Measured properties

In the laboratory, TiOs (Pm-3m, CsCl, congruent) shows a melting point of 2160 °C.
In the laboratory, NaPF6 shows a melting point of 300 °C.